[measured] SiC (ceramic, hot pressed 2100 C with 0.83 wt% Al additive, mostly 6H): Vickers hardness = 23.5 GPa
[measured] Rh45Nb55 (amorphous): Vickers hardness = 7.8 GPa
[measured] Si3N4 (ceramic, HV0.05, residual nitride phase in metal-infiltrated reaction-bonded material): Vickers hardness = 25 GPa
[measured] BeO (P63mc, wurtzite): Vickers hardness = 15.2 GPa
[measured] SiC (ceramic, 2.2 wt% Al4C3 additive, hot pressed 2100 C, mixed polytypes): Vickers hardness = 23.9 GPa
[measured] WNbMoTa (bcc, 298 K): Vickers hardness = 4.455 GPa
[measured] SiC (500 gm load, approximate average over grain sizes, 298 K): Vickers hardness = 27.5 GPa
[measured] WC (polycrystal, nanocrystalline, maximum at 9 nm grain size, 300 K): Vickers hardness = 23.2 GPa
[measured] Al2O3 (ceramic, transparent, porosity below 0.03%, grain size about 500 nm): Vickers hardness = 20.5 GPa
[measured] KH2PO4 ((001) face, tetragonal, 0.1 N load, indenter diagonal along [100], hardest direction, 298 K): Vickers hardness = 1.79 GPa
[measured] SiC (ceramic, hot pressed 2100 C with 1.25 wt% AlN additive, mostly 6H): Vickers hardness = 22.7 GPa
[measured] VC0.88 (Fm-3m, B1 (NaCl), prepared by gas carburization of metal, 300 K): Vickers hardness = 31 GPa